| compound | Curie temperature [K], measured |
|---|---|
| HoRu4B4 (I41/acd, polycrystal, LuRu4B4 type, approximate; ac susceptibility and specific heat show two transitions, at 2.6 K and 2.3 K) | 2.5 |
| La0.6Ca0.4MnO3 | 270 |
| Gd (hcp, distilled, dM/dT peak at 0.02 T) | 292 |
| La0.64Ca0.36MnO3 (polycrystal, approximate) | 250 |
| CoS2 (Pa-3, pyrite) | 115 |
| LaKMnMoO6 (P222, polycrystal, orthorhombic double perovskite, at 500 Oe) | 180 |
| CePdSb | 18 |
| Pt0.9894Co0.0106 (polycrystal, dilute alloy, annealed wire, zero field) | 14.2 |
| YNi3 | 30 |
| CeRh3B2 | 115 |
| SmCo12B6 (R-3m, SrNi12B6 type) | 172 |
| CeFe10.8Ti1.2 (I4/mmm, ThMn12 type) | 495 |
| Pt0.9925Co0.0075 (polycrystal, zero field, annealed wire) | 6 |
| VMn2O3F (Fd-3m, spinel) | 336 |
| CrO2 (P42/mnm, rutile) | 394 |
| Rh2FeGe | 490 |